Values from experiment

[measured] InP (F-43m, zincblende, 300 K): optical gap = 1.27 eV
[measured] AgInSe2 (film, chalcopyrite, direct allowed, evaporated at 523 K substrate, 12 nm crystallites, optical absorption): optical gap = 1.22 eV
[measured] ZnO (film, hexagonal, direct, pulsed laser deposited, as-deposited at RT, Tauc plot): optical gap = 3.0 eV
[measured] As2Se3 (crystalline, absorption energy): optical gap = 2.1 eV
[measured] ZnO (film, 2.6e+20 carriers per cm³, doped with 1.4 at% Al, Burstein-Moss shifted): optical gap = 3.79 eV
[measured] SnS (film, cubic, chemical bath deposited, lowest bath temperature): optical gap = 1.74 eV
[measured] ZnO (film, direct; SILAR film annealed at 450 C in 4.5 litre/min oxygen, UV-VIS absorbance Tauc plot, 298 K): optical gap = 3.26 eV
[measured] Ge15Sb15Te70 (amorphous, film, indirect, 750 nm thick, mainly amorphous, Tauc plot): optical gap = 0.73 eV